{"formula": "RbNiCl3", "source": "lab-measured", "Néel temperature [K]": 11}